Ga0.48In0.52Sb (ESR and optical, 300 K) was studied experimentally, and its band gap equals 0.34 eV. GaAs (F-43m, zincblende, direct, thermal gap, 300 K) was studied experimentally, and its band gap equals 1.35 eV. BN (P63/mmc, hexagonal (h-BN), indirect, natural boron isotopes, photoluminescence, 8 K) was studied experimentally, and its band gap equals 5.96 eV. Al2O3 (film, CVD film on GaN, XPS and XAS) was studied experimentally, and its band gap equals 7.6 eV. GaAs (direct, 300 K) was studied experimentally, and its band gap equals 1.4 eV. CdSe (P63mc, wurtzite, 300 K) was studied experimentally, and its band gap equals 1.71 eV. As measured, ZnS (F-43m, zincblende, direct, 300 K) is found to have a band gap of 3.69 eV. Ga0.2In0.8As (film, direct; epitaxial single crystal on (100) GaAs, n = 1e17-1e18 cm-3, electroreflectance, 300 K) was studied experimentally, and its band gap equals 0.51 eV.